Measurements on MgZn2 (P63/mmc, C14) yield a unit cell of a = 5.22 Å, c = 8.57 Å.

By experiment, one obtains for Y2Ti2O7 (Fd-3m, pyrochlore) a unit cell of a = 10.1 Å.